Reported measurements

composition, source, microindentation hardness [GPa]
"C (amorphous, film, amorphous carbon, hydrogen-free, ion beam deposited at 1500 eV on Ti)", experimental, 26
Si, experimental, 10
"NbC (Berkovich indenter, 2 N load)", experimental, 29
Al2O3 (load 1.96 N), experimental, 25
"CoSi (load 0.2 N, 773 K)", experimental, 3
SiC (polycrystal), experimental, 35
Si3N4 (polycrystal), experimental, 25
"C (amorphous, film, amorphous carbon, hydrogen-free, ion beam deposited at 750 eV on Ti)", experimental, 54